{"formula": "CoFe2O4 (inverse spinel)", "source": "experimental", "magnetic order": "ferrimagnetic"}
{"formula": "MnSn2 (polycrystal)", "source": "experimental", "magnetic order": "antiferromagnetic"}
{"formula": "Fe5C2 (C2/c, powder, Hägg carbide, monoclinic)", "source": "experimental", "magnetic order": "ferromagnetic"}
{"formula": "NdCr3(BO3)4 (Cr subsystem)", "source": "experimental", "magnetic order": "antiferromagnetic"}
{"formula": "(CuCl0.95Br0.05)LaNb2O7 (collinear)", "source": "experimental", "magnetic order": "antiferromagnetic"}
{"formula": "EuS (cubic)", "source": "experimental", "magnetic order": "ferromagnetic"}
{"formula": "GdPdSb", "source": "experimental", "magnetic order": "antiferromagnetic"}
{"formula": "Fe0.32Ni0.68", "source": "experimental", "magnetic order": "ferromagnetic"}